[experimental] FeO (Fm-3m, rock salt, nonstoichiometric Fe(1-x)O, 298 K): zone-centre TO phonon = 320 cm⁻¹
[experimental] ZnO (P63mc, film, wurtzite, E1): zone-centre TO phonon = 404.08 cm⁻¹
[experimental] AgF (Fm-3m, film, rock-salt, 143 K): zone-centre TO phonon = 176 cm⁻¹
[experimental] TlCl: zone-centre TO phonon = 63.2 cm⁻¹
[experimental] CsF (low temperature): zone-centre TO phonon = 134 cm⁻¹
[experimental] NaF: zone-centre TO phonon = 247 cm⁻¹
[experimental] GaAs (F-43m, zincblende): zone-centre TO phonon = 268.5 cm⁻¹
[experimental] Si (Fd-3m, diamond, degenerate with LO, 298 K): zone-centre TO phonon = 521 cm⁻¹
[experimental] NaF: zone-centre TO phonon = 238.9 cm⁻¹
[experimental] KCl (Fm-3m, NaCl structure): zone-centre TO phonon = 146 cm⁻¹
[experimental] CdS: zone-centre TO phonon = 244 cm⁻¹
[experimental] C (Fd-3m, film, diamond, DC plasma jet CVD film): zone-centre TO phonon = 1332.5 cm⁻¹
[experimental] KBr: zone-centre TO phonon = 110 cm⁻¹
[experimental] InP (F-43m, zincblende, 298 K): zone-centre TO phonon = 307 cm⁻¹
[experimental] CdS (P63mc, wurtzite, E1): zone-centre TO phonon = 239 cm⁻¹
[experimental] NaF: zone-centre TO phonon = 234 cm⁻¹
[experimental] KF (Fm-3m, NaCl structure): zone-centre TO phonon = 192 cm⁻¹
[experimental] NaF (Fm-3m, NaCl structure, 295 K): zone-centre TO phonon = 251 cm⁻¹
[experimental] AgBr (low temperature): zone-centre TO phonon = 91.5 cm⁻¹
[experimental] In0.53Ga0.47As (F-43m, zincblende, GaAs-type mode, 298 K): zone-centre TO phonon = 254 cm⁻¹
[experimental] InSb (77 K): zone-centre TO phonon = 180 cm⁻¹
[experimental] LiF: zone-centre TO phonon = 306 cm⁻¹
[experimental] NH4Cl (Phase II (disordered CsCl type), T2 mode persisting in disordered phase, 300 K): zone-centre TO phonon = 171 cm⁻¹
[experimental] GaSb (F-43m, zincblende, 298 K): zone-centre TO phonon = 227 cm⁻¹